Values from experiment

Q: What electron mass has been measured for GaAs (Γ valley, low field)?
A: 0.063 m_e.

Q: What electron mass has been measured for SiC (P63mc, 4H, density-of-states, all three valleys)?
A: 0.77 m_e.

Q: What electron mass has been measured for InSb (band-edge, 260 K)?
A: 0.012 m_e.

Q: What electron mass has been measured for PbTe (density-of-states, at band edge, 77 K)?
A: 0.12 m_e.

Q: What electron mass has been measured for GaAs (F-43m, zincblende)?
A: 0.064 m_e.

Task: give the experimental result for InN (in the basal plane).
Answer: electron mass 0.07 m_e

Task: give the experimental result for GaAs (lightly doped, 300 K).
Answer: electron mass 0.07 m_e

Q: What electron mass has been measured for InSb (4.3e+16 carriers per cm³, n-type, mass at Fermi level, nonparabolic band; measured at either 77 or 296 K)?
A: 0.018 m_e.

Q: What electron mass has been measured for CdTe (298 K)?
A: 0.11 m_e.

Q: What electron mass has been measured for InAs (at zone centre, band edge)?
A: 0.023 m_e.

Task: give the experimental result for GaN (P63mc, film, 1e+19 carriers per cm³, α, n-type, Si-doped, carrier density from Hall effect, along c).
Answer: electron mass 0.23 m_e

Task: give the experimental result for GaAs (band-edge mass, conduction band minimum, 4.2 K).
Answer: electron mass 0.066 m_e

Q: What electron mass has been measured for HgTe0.1Se0.9 (F-43m, polycrystal, 8.4e+17 carriers per cm³, zincblende, 373 K)?
A: 0.033 m_e.

Task: give the experimental result for Ga0.97In0.03N0.01As0.99 (film, 2e+17 carriers per cm³, n-type, at Fermi level, 298 K).
Answer: electron mass 0.08 m_e

Task: give the experimental result for Si (density-of-states, including six valleys).
Answer: electron mass 1.1 m_e

Q: What electron mass has been measured for PbTe (Fm-3m, rocksalt, L valley, longitudinal, 300 K)?
A: 0.22 m_e.